According to lab measurements, TiO2 (P42/mnm, rutile, visible light) has a refractive index of 2.8. According to lab measurements, CaMg(UO2)(CO3)3(H2O)12 (at 589 nm, swartzite, least principal value) has a refractive index of 1.5. In the laboratory, Ca5(PO4)3(OH) (at 589 nm, hydroxylapatite, in the basal plane) shows a refractive index of 1.7. In the laboratory, CdSe (at 545077 nm, in the basal plane) shows a refractive index of 3.1. According to lab measurements, LiNb0.19Ta0.81O3 (at 632.8 nm, along c, 293 K) has a refractive index of 2.2. According to lab measurements, ZnS (ceramic, at 1800 nm, optical ceramic grade KO-2, 293 K) has a refractive index of 2.3. In the laboratory, MgHPO4(H2O)3 (at 589 nm, orthorhombic, middle principal value) shows a refractive index of 1.5. In the laboratory, MgBaF4 (at 157.63 nm, middle principal value, 295 K) shows a refractive index of 1.6. According to lab measurements, SiO2 (at 589 nm, low-temperature tridymite, mean index) has a refractive index of 1.5. According to lab measurements, Ca1.805Al2.183Fe0.959Ti0.012Mg0.018Si3.017O12(OH) (at 589 nm, epidote, natural, greatest principal value) has a refractive index of 1.8. In the laboratory, CuO (at 632.8 nm) shows a refractive index of 2.7. In the laboratory, CaMnSiO4 (at 589 nm, glaucochroite, greatest principal value) shows a refractive index of 1.7.